{"formula": "Rh (Fm-3m, fcc)", "source": "experimental", "Debye temperature [K]": 370}
{"formula": "Zn (mostly from very low temperature heat capacity, calorimetric)", "source": "experimental", "Debye temperature [K]": 327}
{"formula": "Mo (enriched isotope Mo-96, calorimetric)", "source": "experimental", "Debye temperature [K]": 449}
{"formula": "VO2.03 (from heat capacity at 50-100 K, calorimetric)", "source": "experimental", "Debye temperature [K]": 850}
{"formula": "Mo (Im-3m, bcc, from specific heat between θ/2 and θ, calorimetric)", "source": "experimental", "Debye temperature [K]": 380}
{"formula": "I2 (calorimetric)", "source": "experimental", "Debye temperature [K]": 109}
{"formula": "Tb (fit at T near theta/2, calorimetric)", "source": "experimental", "Debye temperature [K]": 175}
{"formula": "Fe (coarse-grained crystal, not nanostructured)", "source": "experimental", "Debye temperature [K]": 467}
{"formula": "Fe (low-temperature limit, calorimetric, 1 to 20 K)", "source": "experimental", "Debye temperature [K]": 469}
{"formula": "Al2O3", "source": "experimental", "Debye temperature [K]": 970}
{"formula": "Pb (approximate value)", "source": "experimental", "Debye temperature [K]": 100}
{"formula": "Fe (elastic)", "source": "experimental", "Debye temperature [K]": 468}